Measured properties

- Pd ((100) face, for O2): heat of adsorption (lab-measured) 55 kcal/mol
- C (graphite, butadiene; graphitized carbon black, isosteric, zero-coverage limit, for C4H6, 372 to 463 K): heat of adsorption (lab-measured) 7.65 kcal/mol
- Pd ((111) face, fcc, initial heat, low coverage, for CO): heat of adsorption (lab-measured) 34 kcal/mol
- Pd (per O atom relative to free atom, averaged, densest face, for O): heat of adsorption (lab-measured) 84 kcal/mol
- Fe (film, initial heat, for CO2, 298 K): heat of adsorption (lab-measured) 67 kcal/mol
- Fe (initial heat, partly chemisorption, partly physisorption, for N2, 90 K): heat of adsorption (lab-measured) 6 kcal/mol
- W (metal-atom bond strength, relative to free gas atom, for O): heat of adsorption (lab-measured) 130 kcal/mol
- Fe (film, initial value, at 77 or 90 K, for H2): heat of adsorption (lab-measured) 27.5 kcal/mol
- Pt ((112) face, bond energy relative to gaseous O atom, for O): heat of adsorption (lab-measured) 84.3 kcal/mol
- NiO (slow chemisorption, probably dissociative, for N2O): heat of adsorption (lab-measured) 46 kcal/mol
- Ni ((111) face, bond energy per adsorbed atom, for H): heat of adsorption (lab-measured) 63 kcal/mol
- Pt (catalyst, differential heat constant with coverage, for H2, 273 to 293 K): heat of adsorption (lab-measured) 17 kcal/mol